According to lab measurements, Mg1.003Fe2.006O4 (ceramic, 11% porosity, 300 K) has a saturation magnetisation of 0.116 T.
According to lab measurements, Co (saturation induction, 298 K) has a saturation magnetisation of 1.76 T.
In the laboratory, Fe0.65Co0.35 (298 K) shows a saturation magnetisation of 2.43 T.
According to lab measurements, Fe40Ni38Mo4B18 (amorphous, saturation induction Bs, 298 K) has a saturation magnetisation of 0.88 T.
In the laboratory, GdCl3 (extrapolated to 0 K, 0 K) shows a saturation magnetisation of 0.845 T.
According to lab measurements, Fe3O4 (Fd-3m, inverse spinel, from measured moment per gram and density, 298 K) has a saturation magnetisation of 0.601 T.
In the laboratory, Fe77.7Ga15.2Ge7.1 (slow cooled from 1000 C) shows a saturation magnetisation of 1.34 T.
According to lab measurements, Ho3Fe5O12 (garnet, 295 K) has a saturation magnetisation of 0.088 T.
According to lab measurements, Co79Cr11Zr10 (amorphous) has a saturation magnetisation of 0.67 T.
In the laboratory, Y3Fe5O12 (garnet, commercial microwave garnet) shows a saturation magnetisation of 0.178 T.
In the laboratory, Fe2O3 (γ (maghemite, defect spinel)) shows a saturation magnetisation of 0.511 T.
In the laboratory, Fe4N (film, γ', polycrystalline, 58 nm thick, 300 K) shows a saturation magnetisation of 1.17 T.